In the laboratory, Bi0.51Na0.49Sc0.02Ti0.98O3 (ceramic, at 1 kHz) shows a static permittivity of 431.
In the laboratory, CaF2 (Fm-3m, fluorite, at high radio frequency) shows a static permittivity of 6.7.
In the laboratory, Ca0.12Sm0.12Li0.35Nd0.35TiO3 (ceramic, microwave) shows a static permittivity of 106.
According to lab measurements, Ba0.99((Co0.7Zn0.3)0.3333Nb0.6667)O3 (ceramic, at microwave frequency) has a static permittivity of 34.
In the laboratory, SiO2 (quartz, microwave frequency, along c) shows a static permittivity of 4.6.
In the laboratory, Ba4La2.4258Sm6.531Bi0.3732Ti18O54 (pseudo-tungsten-bronze, at microwave frequency) shows a static permittivity of 88.
According to lab measurements, BN (ceramic, at 10 GHz) has a static permittivity of 4.5.
According to lab measurements, Li2TiO3 (ceramic, rock salt superstructure, at microwave frequency) has a static permittivity of 22.